When Al2O3 (fiber, along its axis) is measured, the Young's modulus is 379 GPa.